Values from experiment

| compound | longitudinal speed of sound [km/s], lab-measured |
|---|---|
| Hg2Br2 (tetragonal, Hill average of single-crystal constants, 298 K) | 1.971 |
| Si3N4 (ceramic, sample density 3.15 g/cm3) | 10.66 |
| NaBr (along [111], 293 K) | 3.18 |
| CaO (Fm-3m, rock salt, Hill average of single-crystal constants, 298 K) | 8.155 |
| Ho (293 K) | 3.089 |
| SiO2 (P42/mnm, stishovite, isotropic average from elastic moduli, 298 K) | 11.7 |
| Fe (isotropic average from elastic moduli, 298 K) | 6 |
| BaTiO3 (ceramic, polarized, thickness mode, 313 K) | 5 |